Ni2MnIn by measurement -> saturation moment per atom 1.1 μB